The bandgap is 2.43 eV for K2Ag2Sn2S6 and 3.5 eV for neodymium stannate.